Measured properties

[measured] SrO (Fm-3m, rock salt, 300 K): zone-centre TO phonon = 7.02 THz
[measured] Sn (α (diamond type)): zone-centre TO phonon = 6 THz
[measured] GaP (F-43m, zinc blende, 298 K): zone-centre TO phonon = 10.95 THz
[measured] CsBr: zone-centre TO phonon = 2.37 THz
[measured] CdTe: zone-centre TO phonon = 4.3 THz
[measured] Ge (cubic): zone-centre TO phonon = 9 THz
[measured] InSb (300 K): zone-centre TO phonon = 5.402 THz
[measured] RbI (Fm-3m, NaCl type): zone-centre TO phonon = 2.31 THz